Experimental results

compound & method & density [g/cm³] \\
\hline
FeCr2S4 (Fd-3m, daubréelite, measured density, natural mineral) & experiment & 3.81 \\
GeV4S8 (orthorhombic, X-ray density, 25 K) & experiment & 3.942 \\
Tl4SnS4 (monoclinic, calculated from lattice parameters) & experiment & 6.91 \\
InCl2 (rhombic, 298 K) & experiment & 3.655 \\
MgAl2O4 & experiment & 3.548 \\
AcF3 (printed as specific gravity) & experiment & 7.88 \\
Ca3Al2(SiO4)3 (grossular, natural mineral, near-ideal composition) & experiment & 3.62 \\
Cs6Sn2Te6 (monoclinic, calculated from lattice parameters, 223 K) & experiment & 4.695 \\
LiBr (given as specific gravity) & experiment & 3.47 \\
Cu3SbS3 (P21/c, skinnerite, calculated from X-ray cell) & experiment & 5.1 \\
Cu4Pd79.104Si16.896 (amorphous) & experiment & 10.49 \\
PbCO3 (Pnma, cerussite, calculated from unit cell) & experiment & 6.582 \\
Cs2PrO3 (Cmc21, Cs2PbO3 type) & experiment & 5.18 \\
Os (given as specific gravity) & experiment & 22.57 \\
TbB4 (tetragonal, theoretical density from lattice) & experiment & 6.58 \\
Ni(NH4)2(SO4)2(H2O)6 (monoclinic) & experiment & 1.92 \\
Al2SiO5 (andalusite) & experiment & 3.16 \\
TlNO3 (P21212, orthorhombic) & experiment & 5.56 \\
SiO2 (amorphous, film, thermal oxide, 298 K) & experiment & 2.22 \\
Na0.1K8.6Ba0.04Al9.3Si26.8O72(H2O)19.6 (C2/m, K-heulandite, from X-ray cell) & experiment & 2.221 \\
Ce3S4 (cubic, theoretical density) & experiment & 5.68 \\
ZnS (β (cubic), theoretical density) & experiment & 4.1 \\
SrSiO3 (C2, monoclinic) & experiment & 3.65 \\
CaTiSiO5 (P21/c, titanite, natural crystal, minor Nb and W; P21/a setting) & experiment & 3.55 \\